Reported measurements

Pr (isotropic aggregate, extrapolated to 0 K, averaged literature data, 0 K) by measurement -> shear modulus 15 GPa
Cs (Im-3m, bcc, 298 K) by measurement -> shear modulus 0.65 GPa